Laboratory data

- Al6Si2O13 (ceramic, mullite): density (measured) 3 g/cm³
- CdS: density (measured) 4.9 g/cm³
- CsBr (293 K): density (measured) 4.5 g/cm³
- Ba2Ce(CO3)3F (zhonghuacerite, calculated from X-ray cell): density (measured) 4.7 g/cm³
- Be3Al2Si6O18 (beryl, natural emerald, Cr/V-bearing): density (measured) 2.7 g/cm³
- Na4BeAlSi4O12Cl (beryllosodalite): density (measured) 2.3 g/cm³
- Th(SeO4)2(H2O)9 (monoclinic): density (measured) 3 g/cm³
- Tl2GeTe3 (orthorhombic, calculated from lattice parameters): density (measured) 7.6 g/cm³